When Pt2Si (P-62m, β, Fe2P type) is measured, the density is 16 g/cm³.
Researchers measured AsI3 (R-3, rhombohedral) and found that its density is 4.6 g/cm³.
When CsI (293 K) is measured, the density is 4.5 g/cm³.
Researchers measured RbAlSi3O8 (C2/m, Rb-feldspar) and found that its density is 2.9 g/cm³.
Researchers measured PuC0.85 (approximate) and found that its density is 14 g/cm³.
When CaSi2O5(H2O)2 (nekoite) is measured, the density is 2.2 g/cm³.
When NaVO3 (Cc, ferroelectric monoclinic) is measured, the density is 2.9 g/cm³.
When GaOOH (orthorhombic) is measured, the density is 5.2 g/cm³.
Researchers measured Mg (specific gravity, 293 K) and found that its density is 1.7 g/cm³.
Researchers measured Sn (white, solid at melting point, 499 K) and found that its density is 7.2 g/cm³.
Researchers measured LiMnInF6 (hexagonal, LiFeInF6 type, directly measured density) and found that its density is 4.5 g/cm³.
When Ca3N2 (γ) is measured, the density is 2.6 g/cm³.
When AgCNO (R-3, trigonal, X-ray density) is measured, the density is 3.8 g/cm³.
When RuO2 (tetragonal) is measured, the density is 7 g/cm³.
When Na2CO3 is measured, the density is 2.5 g/cm³.
When Mn9Si4O16(OH)2 (sonolite) is measured, the density is 3.9 g/cm³.
When BiFe2(SiO4)2(OH) (bismutoferrite, specific gravity) is measured, the density is 4.5 g/cm³.
When NaNO3 (soda niter) is measured, the density is 2.3 g/cm³.
When Pu2Co (P321, Fe2P type) is measured, the density is 14 g/cm³.
Researchers measured LiF (298 K) and found that its density is 2.6 g/cm³.
When Si (diamond type) is measured, the density is 2.3 g/cm³.
Researchers measured MnSe (cubic, 288 K) and found that its density is 5.6 g/cm³.
When Pb2Al4(CO3)4(OH)8(H2O)3 (Pmma, dundasite, calculated from X-ray cell) is measured, the density is 3.8 g/cm³.
Researchers measured Cs2ZnSn3S8 (α, monoclinic, calculated from X-ray cell) and found that its density is 3.8 g/cm³.
When NH4NO3 (δ, rhombohedral or tetragonal, phase stable 84.2-125.2 C, measurement temperature uncertain) is measured, the density is 1.7 g/cm³.
When Na2SeO4(H2O)10 (monoclinic) is measured, the density is 1.6 g/cm³.
Researchers measured Fe7S8 (pyrrhotite, 293 K) and found that its density is 4.6 g/cm³.
Researchers measured NiS (R3m, millerite) and found that its density is 5.2 g/cm³.
When Ca5H2(AsO4)4(H2O)4 (sainfeldite) is measured, the density is 3 g/cm³.
Researchers measured BeAl2O4 (Pnma, chrysoberyl, specific gravity, yellow natural gem) and found that its density is 3.7 g/cm³.
Researchers measured Fe (298 K) and found that its density is 7.9 g/cm³.
Researchers measured Sb (printed as specific gravity) and found that its density is 6.7 g/cm³.